Laboratory data

composition & method & melting point [°C] \\
\hline
RbAlBr4 (congruent) & experiment & 285 \\
H2S & experiment & -82.6 \\
YSi & experiment & 1840 \\
Li4SiO4 (incongruent) & experiment & 1255 \\
LaCl3 & experiment & 870 \\
SmF3 & experiment & 1310 \\
SiHF3 & experiment & -131.4 \\
Sm & experiment & 1072 \\
FeO & experiment & 1420 \\
AlB12 (incongruent, peritectic) & experiment & 2070 \\
FeO (iron-deficient Fe1-xO) & experiment & 1368 \\
Rb2ZrCl6 & experiment & 812 \\
W & experiment & 3433 \\
Nd1.5Ba1.5Cu3O7 (incongruent (peritectic), DTA peak, in 100% O2, oxygen content 7-delta) & experiment & 1112 \\
KAlSi3O8 (sanidine) & experiment & 1170 \\
PbSe (maximum melting point) & experiment & 1065 \\